In the laboratory, Cs (0 K) shows an elastic constant C12 of 2.08 GPa. In the laboratory, DyVO4 (I41/amd, tetragonal I4_1/amd, 298 K) shows an elastic constant C12 of 50 GPa. According to lab measurements, CsBr (300 K) has an elastic constant C12 of 7.8 GPa. In the laboratory, Sr0.5Ba0.5Nb2O6 (tetragonal (4mm)) shows an elastic constant C12 of 65.7 GPa.